Measured properties

Task: give the experimental result for V2O5 (film, 300 K).
Answer: thermal conductivity 0.45 W/(m K)